Measured properties

Researchers measured NH4Br (at 589.3 nm, cubic, 298 K) and found that its refractive index is 1.7108.

Researchers measured Ca2B5O8(OH)2Cl (Cc, at 589 nm, hilgardite, least principal value) and found that its refractive index is 1.63.

Researchers measured CdS (long-wavelength limit, n infinity) and found that its refractive index is 2.31.

Researchers measured MgSiO3 (at 589 nm, clinoenstatite, middle principal value) and found that its refractive index is 1.66.

When Mg2(PO4)(OH) (at 589 nm, holtedahlite, natural sample, along c) is measured, the refractive index is 1.597.

When SiO2 (film, at 550 nm, layer in multilayer stack) is measured, the refractive index is 1.51.

When FeTa2O6 (at 589 nm, tantalite, natural mineral, least principal value) is measured, the refractive index is 2.26.

Researchers measured Ge (film, infrared, usually slightly above bulk value) and found that its refractive index is 4.25.

When Ag (at 950 nm, 293 K) is measured, the refractive index is 0.11.

When CoSO4(H2O) is measured, the refractive index is 1.639.

Researchers measured CaMg0.37Fe0.63Si2O6 (at 589 nm, monoclinic pyroxene, minor Al2O3, Fe2O3 and excess MgSiO3/FeSiO3 neglected in composition; averaged over similar samples, greatest principal value) and found that its refractive index is 1.7271.

When CaCO3 (Pnma, at 589 nm, aragonite, vibration along c, least principal value) is measured, the refractive index is 1.53.

Researchers measured K1.65(NH4)0.35SO4 (at 589 nm, arcanite, natural taylorite, approximate composition, middle principal value) and found that its refractive index is 1.5037.

When PbCO3 (Pnma, aragonite type, average over the principal directions) is measured, the refractive index is 1.98.

Researchers measured (UO2)6(SO4)(OH)10(H2O)12 (at 589 nm, uranopilite, greatest principal value) and found that its refractive index is 1.631.

When K3ZrF7 (at 589 nm) is measured, the refractive index is 1.408.

Researchers measured Na2CO3(H2O)10 (at 589 nm, natron, least principal value) and found that its refractive index is 1.405.

When PbCrO4 (P21/c, crocoite) is measured, the refractive index is 2.31.

When Sb2O5 (mean index) is measured, the refractive index is 2.

Researchers measured InP (at 826.6 nm) and found that its refractive index is 3.456.

Researchers measured LiCaAlF6 (average index) and found that its refractive index is 1.39.

Researchers measured Mg3TiB2O8 (Pnma, at 589 nm, warwickite, greatest principal value) and found that its refractive index is 1.83.

Researchers measured SrF2 (Pnma, at 589 nm, PbCl2 type) and found that its refractive index is 1.482.

When LiNbO3 (greatest principal value) is measured, the refractive index is 2.23.